Laboratory data

According to lab measurements, Cu (473 K) has a linear thermal expansion coefficient of 18.16 10⁻⁶/K.